Experiments find that GaN (average over range, in the basal plane, 300 to 1000 K) has a linear thermal expansion coefficient of 5.6 10⁻⁶/K.
Experiment gives ZnS (hexagonal, 300 K) a linear thermal expansion coefficient of 6.2 10⁻⁶/K.
Experiments find that W (polycrystal, listed as ambient, may be a mean to higher temperature) has a linear thermal expansion coefficient of 4.6 10⁻⁶/K.
Experiments find that ZrO2 (monoclinic, along b, 1383 K) has a linear thermal expansion coefficient of 1.9 10⁻⁶/K.
Experiment gives ZrO2 (monoclinic, along a, 1383 K) a linear thermal expansion coefficient of 8.7 10⁻⁶/K.
Experiments find that Sc (273 to 1173 K) has a linear thermal expansion coefficient of 12 10⁻⁶/K.
Experiments find that Mg2Al4Si5O18 (ceramic, cordierite, high-density grade, zero open porosity) has a linear thermal expansion coefficient of 2 10⁻⁶/K.
Experiment gives Cu (polycrystal, 82 to 289 K) a linear thermal expansion coefficient of 14 10⁻⁶/K.